formula, source, indentation hardness [GPa]
"AlN (film, magnetron-sputtered coating on Ti alloy)", experimental, 14